compound, source, formation enthalpy [kcal/mol]
(NH4)2S2O5 (298 K), experimental, -299.5
NbN (298 K), experimental, -56.2
ThSi2, experimental, -39.9
"Cr2N (hcp, 298 K)", experimental, -26.3
"CaSiO3 (wollastonite, 298 K)", experimental, -378.6
ThCl4(NH4Cl)2(H2O)10 (298 K), experimental, -1172.6
LiBH4 (298 K), experimental, -46.37
PbS, experimental, -22.2